Laboratory data

compound & method & refractive index \\
\hline
Si (at 250 nm) & experiment & 1.694 \\
Nb0.67Ti0.33 (at 5000 nm, annealed 7 h at 1200 C) & experiment & 10.2 \\
Cs2Cu(SO4)2(H2O)6 (at 434 nm, middle principal value) & experiment & 1.5174 \\
KMg3AlSi3O10(OH)2 (at 589 nm, phlogopite, natural crystal, near-ideal composition, greatest principal value) & experiment & 1.565 \\
Ca2PO4OH(H2O)2 (at 589 nm, isoclasite, middle principal value) & experiment & 1.568 \\
Na2Si2O5 (P21/c, at 589 nm, natrosilite (β), least principal value) & experiment & 1.507 \\
Mn7(AsO4)2(OH)8 (at 589 nm, allactite, least principal value) & experiment & 1.75 \\
Hg2Cl2 (at 589 nm, tetragonal, along c) & experiment & 2.6559 \\